Measured properties

Se (trigonal, isotropic value for single-crystal data) by measurement -> shear modulus 9.2 GPa
Cd (torsion modulus, rod axis along given direction, in the basal plane) by measurement -> shear modulus 24.61 GPa
Au (300 K) by measurement -> shear modulus 29.6 GPa
Y2O3 (Ia-3, cubic) by measurement -> shear modulus 67 GPa
AgCl0.195Br0.805 (Fm-3m, rock salt, Hill average of single-crystal constants, 298 K) by measurement -> shear modulus 8.61 GPa
Pt (approximate, depends on sample preparation) by measurement -> shear modulus 64 GPa
CaSO4(H2O)2 (gypsum, isotropic polycrystal average) by measurement -> shear modulus 15.7 GPa
CaO (Fm-3m, rock salt, Hill average of single-crystal constants, 298 K) by measurement -> shear modulus 81 GPa
Sm0.75Y0.25S (Fm-3m, NaCl type, along [110]) by measurement -> shear modulus 47.07 GPa
Cu (polycrystal, wire hardened by stretching, anisotropic, torsion) by measurement -> shear modulus 38.8 GPa
Fe0.92O (wustite, isotropic average from single-crystal constants, 298 K) by measurement -> shear modulus 46.1 GPa
TeO2 (amorphous, 298 K) by measurement -> shear modulus 20.6 GPa
BeO (P63mc, wurtzite) by measurement -> shear modulus 167 GPa
Mg (polycrystal, 293 K) by measurement -> shear modulus 16 GPa
Au by measurement -> shear modulus 27.6 GPa
RbCdF3 (Pm-3m, cubic perovskite, Hill average of single-crystal elastic constants, 298 K) by measurement -> shear modulus 25.7 GPa
CaB2Si2O8 (danburite, isotropic average, 298 K) by measurement -> shear modulus 64.2 GPa
Zn (polycrystal, 293 K) by measurement -> shear modulus 41.93 GPa
Gd (P63/mmc, α, close-packed hexagonal, 300 K) by measurement -> shear modulus 22.2 GPa
Cu by measurement -> shear modulus 46.2 GPa
Si (torsional modulus of (001) crystal) by measurement -> shear modulus 80 GPa
SiC (ceramic, α (mainly 6H), pressureless sintered with B, residual graphite, density 3.163 g/cm3) by measurement -> shear modulus 183 GPa
Sb (trigonal) by measurement -> shear modulus 20 GPa
Pb (Fm-3m, fcc) by measurement -> shear modulus 5 GPa
Fe (α, along [111]) by measurement -> shear modulus 59.84 GPa
KI (Fm-3m, rock salt, Hill average of single-crystal constants, 298 K) by measurement -> shear modulus 6.01 GPa
Pd (Fm-3m, fcc, 1273 K) by measurement -> shear modulus 27.3 GPa
ThO2 (ceramic, 1.7% porosity, 98% purity, sintered at 1850 C, 1273 K) by measurement -> shear modulus 66.7 GPa
Zn (rolled) by measurement -> shear modulus 42 GPa
Mg (polycrystal, 293 K) by measurement -> shear modulus 17.5 GPa
Se (amorphous) by measurement -> shear modulus 3.76 GPa
Y (P63/mmc, α) by measurement -> shear modulus 25.5 GPa